TlAl11O17 (P63/mmc, β-alumina, for Tl, 253 to 1073 K) was studied experimentally, and its activation energy of ionic conduction equals 8.18 kcal/mol.
KAl11O17 (β-alumina, for K) was studied experimentally, and its activation energy of ionic conduction equals 6.8 kcal/mol.